Laboratory data

composition	core-level binding energy (lab-measured) [eV]
SnCl2 (3d5/2, for Sn, 173 K)	488.2
Au (4f7/2, electrode grounded, for Au)	84
Fe2(NO)(CN)5 (N 1s, NO group, for N)	402.6
Zn (3s, apparently relative to vacuum level, for Zn)	144.18
TiO2 (amorphous, film, 2p1/2, 8 nm ALD film on Si, for Ti)	464.5
Si ((001) face, 8.2e+14 carriers per cm³, 2p3/2, n-type, under thermal SiO2, includes surface band bending, for Si)	99.36
Li2O (O 1s, for O)	527.6
Pb (4s, for Pb)	893
Li2O (O 1s, component in surface layer on cycled battery electrode, for O)	528.7
Pm (3p1/2, for Pm)	1472
Ba0.9Sr0.1Mn0.7Cu0.3O3 (Mn 2p3/2, deconvoluted Mn(IV) component, nominal composition, for Mn)	642.3
C (monolayer, graphene, C 1s, graphitic peak, graphene on SiO2 with 0.8 nm Co deposited, for C)	284.8
CeCO3F (bastnaesite, C 1s, carbonate; natural La-bearing mineral, for C)	289.78
CuSbS2 (chalcostibite, 2p3/2, thermally treated sample, after surface cleaning, for Cu)	931.97
TiO2 (1s, C 1s set at 284.9 eV, for O)	529.7
LiCl (3s1/2, relative to conduction band bottom, for Cl)	19.5